| formula | cohesive energy [kcal/mol], experimental |
|---|---|
| Pb (Fm-3m, fcc, enthalpy of formation of vapor at 298 K, 298 K) | 46.34 |